Values from experiment

When NaO2 (orthorhombic) is measured, the unit cell is a = 4.26 Å, b = 5.54 Å, c = 3.44 Å.

When RbNaO (P4/nmm, anti-PbFCl) is measured, the unit cell is a = 4.09 Å, c = 6.53 Å.

When Bi2WO6 (russellite) is measured, the unit cell is a = 5.46 Å, b = 5.44 Å.

Researchers measured Pd2MnSn (Fm-3m, L2_1) and found that its unit cell is a = 6.38 Å.

When Ta2O5 (β-orthorhombic (low-temperature)) is measured, the unit cell is a = 6.2 Å.

When Li2O (antifluorite) is measured, the unit cell is a = 4.63 Å.

When AgBr (cF8) is measured, the unit cell is a = 5.77 Å.

When CeSb (Fm-3m, NaCl type (B1)) is measured, the unit cell is a = 6.4 Å.

When GdCo4.75Al0.25 is measured, the unit cell is a = 5 Å, c = 3.99 Å.

Researchers measured Sc5Co4Si10 (P4/mbm, Sc5Co4Si10 type) and found that its unit cell is a = 12.01 Å.

Researchers measured KH2PO4 (tetragonal, point group -42m) and found that its unit cell is c = 6.96 Å.

When Ga3Pu (R-3m, β) is measured, the unit cell is a = 6.18 Å, c = 28.03 Å.

When LiB5H2O9 (P21/a setting, 293 K) is measured, the unit cell is a = 13.58 Å, b = 9.08 Å, c = 5.54 Å.

When Mn1.8Zn0.8Sn0.4O4 (I41/amd, hausmannite type, face-centred tetragonal cell, a' = a*sqrt2; quenched from 1100 C) is measured, the unit cell is a = 8.38 Å.

Researchers measured Li2TiO3 (ceramic, β, biphasic sample, nominal 50 mol% Li2TiO3 in Li4SiO4) and found that its unit cell is a = 5.07 Å, b = 8.77 Å, c = 9.75 Å.

When Mg24Y5 (bcc) is measured, the unit cell is a = 11.2 Å.

Researchers measured Hf2Ni (I4/mcm, C16) and found that its unit cell is a = 6.41 Å, c = 5.25 Å.

Researchers measured NaYbF4 (P-6, hexagonal, low-temperature) and found that its unit cell is a = 5.93 Å, c = 3.47 Å.

When Ti3Te4 (Cr3Se4 type, monoclinic) is measured, the unit cell is a = 6.82 Å, b = 3.85 Å, c = 12.66 Å.

Researchers measured YH2 (fcc) and found that its unit cell is a = 5.21 Å.

When Na3As (P63/mmc, Na3As type) is measured, the unit cell is a = 5.09 Å, c = 8.98 Å.

Researchers measured Ba(Mg0.5Te0.5)O3 (Fm-3m, (NH4)3FeF6 type) and found that its unit cell is a = 8.13 Å.

Researchers measured ZnSnSb2 (I-42d, chalcopyrite) and found that its unit cell is a = 6.28 Å, c = 12.56 Å.

Researchers measured CuGaSe2 (I-42d, chalcopyrite) and found that its unit cell is a = 5.6 Å, c = 11 Å.